As measured, Gd3Cl3B (I4132) is found to have a unit cell of a = 10.96 Å.

As measured, MgSiO3 (perovskite) is found to have a unit cell of c = 6.91 Å.

MoC (γ, hexagonal, possibly oxygen-stabilised) was studied experimentally, and its unit cell equals a = 2.9 Å, c = 2.81 Å.

GdCo2Ge2 (I4/mmm, CeAl2Ga2 type) was studied experimentally, and its unit cell equals a = 4 Å, c = 10.1 Å.

Gd2S3 (orthorhombic) was studied experimentally, and its unit cell equals b = 3.93 Å.

UO3 (I41/amd, Mallinckrodt UO3, pseudotetragonal, cell with gamma 90.57 deg) was studied experimentally, and its unit cell equals a = 6.9 Å, b = 6.9 Å, c = 19.92 Å.

As measured, CaAl2Si2O8 (orthorhombic) is found to have a unit cell of a = 8.22 Å, b = 8.6 Å, c = 4.83 Å.

PtB (P63/mmc, anti-NiAs type) was studied experimentally, and its unit cell equals a = 3.36 Å, c = 4.06 Å.

CsCdPrTe3 (orthorhombic) was studied experimentally, and its unit cell equals a = 4.59 Å, b = 16.77 Å, c = 12.02 Å.

Be2Cr (P63/mmc, MgZn2 type (C14)) was studied experimentally, and its unit cell equals a = 4.27 Å, c = 6.92 Å.

As measured, MnS2 (Pa-3, pyrite, 301 K) is found to have a unit cell of a = 6.1 Å.

Ba7.96Ga15.85Ge0.05Sn30.14 (I-43m, type-VIII clathrate, n-type, Sn flux, 300 K) was studied experimentally, and its unit cell equals a = 11.6 Å.

CuGaS2 (I-42d, chalcopyrite) was studied experimentally, and its unit cell equals a = 5.35 Å, c = 10.48 Å.

AgAlS2 (I-42d, chalcopyrite) was studied experimentally, and its unit cell equals a = 5.69 Å.

Tl (hexagonal) was studied experimentally, and its unit cell equals a = 3.45 Å, c = 5.51 Å.

CaSiO3 (wollastonite-2M) was studied experimentally, and its unit cell equals a = 15.41 Å, b = 7.32 Å, c = 7.06 Å.

As measured, UPt5 (F-43m, AuBe5 type) is found to have a unit cell of a = 7.42 Å.

AmN (Fm-3m, NaCl type) was studied experimentally, and its unit cell equals a = 5 Å.

As measured, K12Mo12Se56 is found to have a unit cell of a = 23.73 Å, b = 17.7 Å, c = 20.43 Å.

MgTb (Pm-3m, CsCl type, 298 K) was studied experimentally, and its unit cell equals a = 3.78 Å.

As measured, Np3As4 (I-43d, Th3P4 type) is found to have a unit cell of a = 8.52 Å.

As measured, CaSO4(H2O)0.5 (powder, bassanite, deuterated, 298 K) is found to have a unit cell of b = 6.93 Å.

As measured, Fe2.5Cr0.5O4 (Fd-3m, spinel, 298 K) is found to have a unit cell of a = 8.38 Å.

Mg5(CO3)4(OH)2(H2O)4 was studied experimentally, and its unit cell equals a = 10.11 Å, b = 8.95 Å, c = 8.38 Å.